Reported measurements

ZnSe (tetrahedral structure, zinc blende or wurtzite, for Zn-Se) was studied experimentally, and its bond length equals 2.447 Å.